Values from experiment

Measurements on Cs2Pt(NO2)4Cl2 (isomer with Cl trans to NO2, least principal value) yield a refractive index of 1.709.

Measurements on K2Ca2(SO4)3 (at 589 nm, calcium langbeinite, orthorhombic, greatest principal value) yield a refractive index of 1.527.

Measurements on NH4H2AsO4 (I-42d, at 589 nm, tetragonal, along c) yield a refractive index of 1.5217.

By experiment, one obtains for ZnS (at 586 nm, multispectral grade) a refractive index of 2.371.

By experiment, one obtains for Ca4B10O19(H2O)7 (at 589 nm, priceite, natural, Panderma, greatest principal value) a refractive index of 1.593.

By experiment, one obtains for SiC (P63mc, at 498 nm, 6H) a refractive index of 2.6894.

Measurements on Au (film, at 400 nm, very thin film, about 12.6 nm thick) yield a refractive index of 1.82.

Measurements on TiO2 (P42/mnm, at 589 nm, rutile, average over polarisations, synthetic) yield a refractive index of 2.75.

By experiment, one obtains for Al2O3 (R-3c, corundum) a refractive index of 1.75.

By experiment, one obtains for CdGeAs2 (at 2400 nm, in the basal plane) a refractive index of 3.5973.

By experiment, one obtains for SrF2 (at 1000 nm) a refractive index of 1.43.

Measurements on ZnS (zincblende) yield a refractive index of 2.3.

By experiment, one obtains for Y3Fe5O12 (Ia-3d, at 1150 nm, garnet) a refractive index of 2.22.

Measurements on ZnS (transparent region) yield a refractive index of 2.3.

By experiment, one obtains for Pb (red light) a refractive index of 1.97.

Measurements on YVO4 (Nd-doped, along c) yield a refractive index of 2.165.